The bandgap in Mn15Si26 amounts to around 0.7 eV. What is the bandgap of K3Ta3Si2O13? It is around 4.1 eV.